Reported measurements

Experiment gives SiO2 (amorphous, fused silica, 293 K) a heat capacity of 45.3 J/(mol K). Experiments find that FeCO3 (R-3c, siderite, 300 K) has a heat capacity of 82.69 J/(mol K).